Laboratory data

In the laboratory, PtO2 (orthorhombic distorted rutile) shows a unit cell of a = 4.487 Å, b = 4.536 Å, c = 3.137 Å.
In the laboratory, UVO5 shows a unit cell of a = 4.12 Å, b = 7.19 Å, c = 12.31 Å.
According to lab measurements, Nb0.25V0.1Ti0.65 (Im-3m, β (bcc)) has a unit cell of a = 3.25 Å.
In the laboratory, Ca10(PO4)6(OH)2 (P63/m, film, hydroxyapatite, RF-sputtered on Ti, Ca/P 1.79) shows a unit cell of a = 9.43 Å, c = 6.893 Å.
According to lab measurements, In (tetragonal, face-centred tetragonal conventional cell, 298 K) has a unit cell of a = 4.59 Å, c = 4.94 Å.
According to lab measurements, La1.5Er1.5Si1.67Se7 (hexagonal) has a unit cell of a = 10.589 Å, c = 5.995 Å.
According to lab measurements, PbCl(GaCl4) (powder) has a unit cell of a = 9.547 Å, b = 16.313 Å, c = 5.704 Å.
In the laboratory, Mg3BN3 (hexagonal, Mg3BN3(I), low-pressure phase) shows a unit cell of a = 3.542 Å.
In the laboratory, Rh0.655Ru0.345 (α, annealed at 1700 °C, coexisting with ε) shows a unit cell of a = 3.806 Å.
According to lab measurements, Li12Si7 has a unit cell of a = 8.566 Å, b = 19.701 Å, c = 14.299 Å.
According to lab measurements, CuHoPbSe3 (orthorhombic) has a unit cell of b = 4.052 Å.
According to lab measurements, Ba4SiSb2Se11 (orthorhombic, 170 K) has a unit cell of a = 9.398 Å, b = 25.719 Å, c = 8.775 Å.
According to lab measurements, NH4CuWO2F5(H2O)4 (P4/n) has a unit cell of a = 7.707 Å, c = 8.419 Å.
In the laboratory, Co(NH3)5(H2O)I3 (J2_1 or related) shows a unit cell of a = 10.82 Å.
According to lab measurements, YPtAs (P63/mmc, AlB2-derivative) has a unit cell of a = 4.25 Å, c = 15.165 Å.
According to lab measurements, LiZr2(PO4)3 (R-3c, powder, α, Nasicon type, 423 K) has a unit cell of a = 8.855 Å, c = 22.144 Å.
In the laboratory, NH4ClO4 (orthorhombic) shows a unit cell of a = 9.221 Å, b = 5.828 Å, c = 7.464 Å.
According to lab measurements, Rb2RhF6 (powder, hexagonal) has a unit cell of a = 5.9 Å, c = 4.8 Å.
In the laboratory, NpPd3 (P63/mmc, TiNi3 type) shows a unit cell of a = 5.767 Å.
According to lab measurements, NdFe7.14Co2.86SiC0.5 (I41/amd, BaCd11 type) has a unit cell of a = 10.04 Å, c = 6.498 Å.
In the laboratory, Sr0.7Nd0.3Al0.35Ta0.35Ga0.3O3 (cubic perovskite) shows a unit cell of a = 3.887 Å.
According to lab measurements, MnOOH (feitknechtite (beta)) has a unit cell of a = 3.32 Å, c = 4.71 Å.
In the laboratory, CuMnO2 (crednerite) shows a unit cell of b = 2.88 Å.
In the laboratory, NdPtSb (P63mc, modified CaIn2-type) shows a unit cell of a = 4.534 Å, c = 7.866 Å.